formula	heat capacity (measured) [J/(mol K)]
Fe (293 K)	25
Li (Im-3m, bcc, 293.15 K)	25
CdTe (zincblende, 298 K)	50
Be (P63/mmc, hcp, 298 K)	16
NH4CO2NH2 (298 K)	132
Gd (293 K)	47
TiO1.01 (298 K)	42
Fe2O3 (R-3c, hematite, 298.15 K)	104
C (Fd-3m, diamond, type IIa, 300 K)	6.2
Be (hexagonal)	17
BeO (300 K)	26
C (diamond)	5.9
Li (Im-3m, bcc)	25
PbCrO4 (308 K)	123
Zn (298.15 K)	25
Ag2O (298 K)	66
CuO (291 K)	43
NH4ClO4 (Pnma, orthorhombic, H0_2, 298 K)	128
Al	23
LaF3 (298 K)	90
Sc (P63/mmc, α, close-packed hexagonal, 298 K)	26
MnB (Pnma, orthorhombic, 298.15 K)	36
NaNH2 (298 K)	66
S (rhombic, 298.15 K)	22